Measured properties

compound & method & Néel temperature [K] \\
\hline
Fe2SiO4 (α (olivine)) & experiment & 65 \\
CeOFeAs (Fe sublattice, undoped) & experiment & 140 \\
CoF2 & experiment & 40 \\
NdRu2Ge2 (becomes ferromagnetic at 7 K) & experiment & 21 \\
EuTe & experiment & 9.64 \\
Mn2F5 & experiment & 54 \\
PrCo2Si2 (tetragonal) & experiment & 30 \\
YMnO3 (P63cm, hexagonal, approximate) & experiment & 80 \\
ErBa2Cu3O6.9 (orthorhombic, rare-earth moment ordering, oxygen content approximate) & experiment & 0.6 \\
PrP0.86 (approximate) & experiment & 10 \\
CeIn3 (approximate) & experiment & 10 \\
Cs2CoCl4 (3D long-range ordering of weakly coupled chains) & experiment & 0.222 \\
MnRh2O4 & experiment & 15 \\
MnCO3 (rhodochrosite) & experiment & 31.5 \\
Pr1.90Ca0.10CuO4 (I4/mmm, T', as-grown, approximate onset of magnetic peak) & experiment & 290 \\
FePSe3 & experiment & 112 \\
CeFeAsO (Fe antiferromagnetic ordering, approximate) & experiment & 140 \\
LaVO3 (C-type AFM order) & experiment & 143 \\
CeNi8CoGe4 (I4/mcm, polycrystal, LaFe9Si4 type, approximate) & experiment & 1 \\
CrSBr (exfoliated 6-layer flake) & experiment & 137.9 \\
CeIrSi3 (I4mm, BaNiSn3 type) & experiment & 5.5 \\
SrVO2H & experiment & 378 \\
PtMn (face-centred tetragonal) & experiment & 975 \\
FeO (fcc) & experiment & 185 \\
Ga2Mn2O7 (Fd-3m, cubic pyrochlore, approximate; glassy below about 12 K) & experiment & 42 \\
FeSO4(H2O) (C2/c, szomolnokite, magnetic order-disorder transition) & experiment & 29.6 \\
Cr0.9983Ti0.0017 & experiment & 276 \\
NiF2 (P42/mnm, rutile) & experiment & 73.2 \\
Ce3TiSb5 (P63/mcm) & experiment & 5.2 \\
NiFeF5(H2O)2 (magnetic ordering temperature, printed as T_N) & experiment & 31 \\
NdSb & experiment & 16 \\
CsNiF3 & experiment & 2.7 \\